Values from experiment

Q: What density has been measured for Co(NH3)5(NCS)(NCS)2 (cubic)?
A: 1.61 g/cm³.

Task: give the experimental result for V6O13.
Answer: density 3.92 g/cm³

Q: What density has been measured for CuGd3GeS7 (hexagonal, calculated from X-ray cell)?
A: 5.6055 g/cm³.

Q: What density has been measured for NaMg(SO4)F(H2O)2 (P21/m, uklonskovite, measured specific gravity)?
A: 2.42 g/cm³.

Q: What density has been measured for As (amorphous, 298 K)?
A: 4.7 g/cm³.

Q: What density has been measured for LuI3 (R-3, hexagonal, Ce-doped)?
A: 5.6 g/cm³.

Q: What density has been measured for K2CrOH(CrO4)2 (P21/m, X-ray density)?
A: 3.12 g/cm³.

Q: What density has been measured for La0.9Ba0.1F2.9 (approximate value)?
A: 5.8 g/cm³.

Task: give the experimental result for TiH2 (Fm-3m, fluorite).
Answer: density 3.752 g/cm³

Q: What density has been measured for CaSO3(H2O)0.5 (Pbcn, hannebachite, measured specific gravity)?
A: 2.52 g/cm³.

Task: give the experimental result for IrSi3 (P63/mmc, hexagonal, AsNa3 type).
Answer: density 8.45 g/cm³

Q: What density has been measured for Sc4Mn4Si7 (I4/mmm, Zr4Co4Ge7 type, X-ray density)?
A: 4.44 g/cm³.

Task: give the experimental result for Na3AsO4(H2O)12.
Answer: density 1.752 g/cm³

Q: What density has been measured for ScBr3?
A: 3.914 g/cm³.

Q: What density has been measured for Si3N4 (α)?
A: 3.18 g/cm³.

Task: give the experimental result for KAlSiO4 (kaliophilite).
Answer: density 2.58 g/cm³

Q: What density has been measured for MgCr2O7(H2O)6 (orthorhombic)?
A: 2.002 g/cm³.

Task: give the experimental result for SiO2 (high-temperature cristobalite (cubic), high-temperature form).
Answer: density 2.22 g/cm³

Q: What density has been measured for GaPO4 (trigonal (quartz form))?
A: 3.54 g/cm³.

Q: What density has been measured for C (Fd-3m, diamond, 293 K)?
A: 3.516 g/cm³.

Q: What density has been measured for BN (cubic, theoretical (fully dense))?
A: 3.45 g/cm³.

Q: What density has been measured for AgBiTe2 (room-temperature phase, hexagonal, not thermodynamically stable, 298 K)?
A: 8.3 g/cm³.

Task: give the experimental result for Mg0.9898In0.0102 (hexagonal, 298 K).
Answer: density 1.8017 g/cm³

Task: give the experimental result for (NH2OH)2(H2GeF6)(H2O)2 (monoclinic, 298 K).
Answer: density 2.229 g/cm³

Q: What density has been measured for BaCa(CO3)2 (P21/m, barytocalcite, measured specific gravity, natural mineral)?
A: 3.66 g/cm³.

Q: What density has been measured for Al2O3 (Saphikon fibre)?
A: 4 g/cm³.

Task: give the experimental result for Pu (β, body-centered monoclinic, 423 K).
Answer: density 17.77 g/cm³

Q: What density has been measured for NbB2?
A: 6.97 g/cm³.

Q: What density has been measured for Sr(N3)2?
A: 2.73 g/cm³.

Task: give the experimental result for Y2Si2O7.
Answer: density 4.06 g/cm³

Task: give the experimental result for Mg (373 K).
Answer: density 1.72 g/cm³

Q: What density has been measured for In (tetragonal, 293 K)?
A: 7.31 g/cm³.